Experimental results

- Ga2Se3 (dilute Fe impurity, 2 at.% 57Fe added, for Fe, 80 K): quadrupole splitting (measured) 2.4 mm/s
- FeS2 (Pa-3, pyrite, mineral in coal, for Fe, 298 K): quadrupole splitting (measured) 0.62 mm/s
- Na2SnS3 (for Sn, 77 K): quadrupole splitting (measured) 1.1 mm/s
- Fe1.05Te (Fe1/1 site, magnetically ordered state, from sextet fit, for Fe, 4.2 K): quadrupole splitting (measured) 0.01 mm/s
- FeSO4(H2O)7 (for Fe): quadrupole splitting (measured) 3.2 mm/s
- FeNb0.5W0.5O4 (Fe2+ doublet, for Fe, 300 K): quadrupole splitting (measured) 1.6 mm/s
- Sn3(Fe(CN)6)4 (for Fe, 80 K): quadrupole splitting (measured) 0.51 mm/s
- Fe2Nb (polycrystal, ε, hexagonal Laves phase, site 1, majority Fe site, for Fe, 300 K): quadrupole splitting (measured) 0.38 mm/s
- SrFe11O19 (P63/mmc, powder, magnetoplumbite, 2a site, nominal Fe-deficient composition, for Fe, 298 K): quadrupole splitting (measured) 0.16 mm/s
- Sr0.7Nd0.3Fe9.7Co0.3O19 (P63/mmc, powder, magnetoplumbite, 2a site, nominal Fe-deficient composition, for Fe, 298 K): quadrupole splitting (measured) 0.14 mm/s
- Mg2Al3.8Fe0.2Si5O18 (cordierite, Fe2+ doublet, hydrothermally grown, nominal composition, for Fe, 298 K): quadrupole splitting (measured) 2.3 mm/s
- Mg0.676Fe0.521Al1.773Ti0.018O4 (Fd-3m, spinel, Fe3+, larger-area doublet, for Fe, 150 K): quadrupole splitting (measured) 0.91 mm/s
- CsSn2Cl5 (for Sn, 80 K): quadrupole splitting (measured) 1 mm/s
- K2Na5Fe15(PO4)12(OH)2 (arrojadite, Fe2+, M4,7 site, 16% area, natural mineral, for Fe, 298 K): quadrupole splitting (measured) 1.7 mm/s
- MnFeF5(H2O)2 (powder, inverse weberite, Fe3+ site, paramagnetic range, for Fe): quadrupole splitting (measured) 0.69 mm/s
- Sm1.133Fe4B4 (for Fe, 300 K): quadrupole splitting (measured) 0.57 mm/s